Values from experiment

Experiments find that Mg65Cu25Tb10 (amorphous, elastic) has a Debye temperature of 272.9 K.